K0.58ZrS2 (powder) by measurement -> unit cell a = 3.64 Å, c = 23.22 Å
Fe3P (tetragonal) by measurement -> unit cell a = 9.11 Å
BaCa2La5Y5O18 (P63, M3Ln10O18 type) by measurement -> unit cell a = 18 Å, c = 3.45 Å
AgFe3(SO4)2(OH)6 (argentojarosite, synthetic) by measurement -> unit cell a = 7.34 Å
K2SrFe(NO2)6 (J2_1 or related) by measurement -> unit cell a = 10.32 Å
KN3 (I4/mcm, KHF2 type, tetragonal) by measurement -> unit cell a = 6.09 Å, c = 7.06 Å
LuFeMgO4 (R-3m, (1,1)-type) by measurement -> unit cell c = 25.31 Å
HoScO3 (orthorhombic, Pbnm setting) by measurement -> unit cell a = 5.43 Å, b = 5.71 Å, c = 7.9 Å
Ti3Ga (P63/mmc, α2, D0_19) by measurement -> unit cell a = 5.75 Å, c = 4.64 Å
Mn3ZnC (cubic, fcc metal sublattice with interstitial C) by measurement -> unit cell a = 3.93 Å
FeSe2 (marcasite) by measurement -> unit cell a = 4.79 Å, b = 5.77 Å, c = 3.58 Å
Co1.5Ge0.5AlO4 (Fd-3m, spinel) by measurement -> unit cell a = 8.24 Å
SrH2 by measurement -> unit cell a = 6.38 Å, b = 7.36 Å, c = 3.88 Å
SiO2 (powder, GUS-1 (GON zeolite framework), calcined, 298 K) by measurement -> unit cell a = 16.42 Å, b = 20.05 Å, c = 5.05 Å
PbBi4Te7 (trigonal) by measurement -> unit cell c = 23.89 Å
Ba(Mg0.5U0.5)O3 (perovskite, (NH4)3FeF6 type) by measurement -> unit cell a = 8.38 Å
HoNiAl (P-62m, ZrNiAl type) by measurement -> unit cell a = 6.99 Å, c = 3.83 Å
U3O8 (orthorhombic) by measurement -> unit cell b = 11.94 Å
Cu10Bi12S23 (cuprobismutite) by measurement -> unit cell a = 17.52 Å, b = 3.93 Å, c = 15.26 Å
NaCrS2 by measurement -> unit cell a = 3.55 Å
GaN (P63mc, wurtzite) by measurement -> unit cell a = 3.19 Å, c = 5.18 Å
Mg2Th (Fd-3m, C15, 1073 K) by measurement -> unit cell a = 8.59 Å
Al (unirradiated, 294 K) by measurement -> unit cell a = 4.05 Å
Zn2GeO4 (film, Mn-doped, annealed sputtered film) by measurement -> unit cell a = 14.21 Å, c = 9.51 Å